Na (293 K) was studied experimentally, and its density equals 0.98 g/cm³.
As measured, NOClO4 (orthorhombic) is found to have a density of 2.2 g/cm³.
SiO2 (high quartz (β-quartz), 873 K) was studied experimentally, and its density equals 2.5 g/cm³.
As measured, Mo (commercially pure, 298 K) is found to have a density of 10 g/cm³.
As measured, Ca3Al2Si3O12 (grossular (garnet)) is found to have a density of 3.6 g/cm³.
As measured, Ni3Al is found to have a density of 7.2 g/cm³.
Mg3Al2Si3O12 (pyrope, garnet) was studied experimentally, and its density equals 3.6 g/cm³.
TiO2 (amorphous, film, anodic oxide on Ti) was studied experimentally, and its density equals 3.9 g/cm³.
As measured, TlCdCl3 is found to have a density of 5.3 g/cm³.
InAs (zinc-blende, X-ray density from lattice constant) was studied experimentally, and its density equals 5.7 g/cm³.
As measured, Mo2C (α, orthorhombic, X-ray density) is found to have a density of 9.1 g/cm³.
Ba2ZnFe18O30 (U-type hexagonal ferrite) was studied experimentally, and its density equals 5.4 g/cm³.